- Al0.532In0.468P (indirect, composition lattice-matched to GaAs, 298 K): band gap (lab-measured) 2.3 eV